Measured properties

[lab-measured] CoGeTe (tetragonal): unit cell = a = 6.204 Å
[lab-measured] NiGa2O4 (Fd-3m, spinel, inverse spinel): unit cell = a = 8.258 Å
[lab-measured] AlPO4(H2O)2 (variscite-4O): unit cell = a = 9.675 Å, b = 9.893 Å, c = 17.203 Å
[lab-measured] Co3O4 (spinel): unit cell = a = 8.07 Å
[lab-measured] Ti (Im-3m, β, bcc, commercially pure, above 882 C): unit cell = a = 3.307 Å
[lab-measured] (LaCo)0.05(NaNb)0.95O3 (powder): unit cell = a = 5.513 Å, b = 5.567 Å, c = 15.539 Å
[lab-measured] HI (tetragonally distorted fcc, 125 K): unit cell = a = 6.2 Å
[lab-measured] Ir0.39Al0.51Co0.1 (Pm-3m, B2, nominal composition, reactive hot pressed): unit cell = a = 2.969 Å
[lab-measured] Te8O10(PO4)4: unit cell = a = 20.076 Å, b = 4.65 Å, c = 11.22 Å
[lab-measured] Ti (Im-3m, β, bcc, high-temperature phase, stable above 880 C): unit cell = a = 3.307 Å
[lab-measured] EuBr3 (PuBr3 type): unit cell = c = 9.128 Å
[lab-measured] Na2Mo6Se6 (P63/m): unit cell = c = 4.49 Å
[lab-measured] NaClO4 (H0_5 type (cubic), 618 K): unit cell = a = 7.17 Å
[lab-measured] TbCo2.4Ga0.6 (P63/mmc, CeNi3 type): unit cell = a = 5.094 Å, c = 16.33 Å
[lab-measured] La0.7Sr0.3MnO3 (film, pseudocubic, out-of-plane, 280 A film strained on (100) LaAlO3): unit cell = c = 3.947 Å
[lab-measured] ZnHg(CNS)4 (I-4): unit cell = a = 11.08 Å, c = 4.44 Å
[lab-measured] Mn4N0.7181 (Pm-3m, powder, ε, cubic perovskite type): unit cell = a = 3.818 Å
[lab-measured] MgNH (P6/m, hexagonal): unit cell = a = 11.567 Å, c = 3.681 Å
[lab-measured] CaAl3(PO4)(SO4)(OH)6 (R-3m, woodhouseite): unit cell = a = 6.961 Å, c = 16.27 Å
[lab-measured] Nd2Si2O7 (P41): unit cell = a = 6.74 Å, c = 24.524 Å
[lab-measured] Na0.9Mo6O17: unit cell = a = 12.983 Å, b = 5.518 Å, c = 9.591 Å
[lab-measured] VC0.87 (Fm-3m, B1): unit cell = a = 4.166 Å
[lab-measured] Pb3(SeO3)2Cl2 (monoclinic): unit cell = a = 13.421 Å, b = 5.581 Å, c = 13 Å
[lab-measured] SiO2 (coesite): unit cell = a = 7.136 Å, b = 12.369 Å, c = 7.174 Å
[lab-measured] Pt3Hf (P63/mmc, DO24): unit cell = a = 5.636 Å, c = 9.208 Å
[lab-measured] Al5(PO4)3(SO4)(OH)4(H2O)4 (kribergite): unit cell = a = 18.13 Å, b = 13.5 Å, c = 7.5 Å
[lab-measured] Pb(OH)Cl (laurionite, Pcmn setting): unit cell = a = 9.699 Å, b = 4.02 Å, c = 7.111 Å
[lab-measured] HfO2 (P42/nmc, tetragonal, at high temperature, fluorite-type (pseudocubic) cell): unit cell = a = 5.15 Å
[lab-measured] RuNb (P4/mmm, β' martensite, tetragonal, intermediate-temperature phase): unit cell = a = 3.11 Å
[lab-measured] V2O5 (orthorhombic): unit cell = a = 11.519 Å, b = 3.564 Å, c = 4.373 Å
[lab-measured] V3Si (Pm-3n, A15, Cr3Si type): unit cell = a = 4.71 Å
[lab-measured] RuSb2 (loellingite, 298 K): unit cell = c = 3.179 Å